Experimental results

formula, source, melting point [°C]
FeCr2O4 (chromite), experimental, 2180
Co2P (congruent), experimental, 1386